- KAl3Si3O10(OH)2 (at 589 nm, muscovite, anisotropic crystal): refractive index (measured) 1.59
- CaFeSi2O6 (at 589 nm, hedenbergite, middle principal value): refractive index (measured) 1.735
- SiO2 (amorphous, fused silica, 298 K): refractive index (measured) 1.459
- Pb2CO3Cl2 (at 589 nm, phosgenite): refractive index (measured) 2.11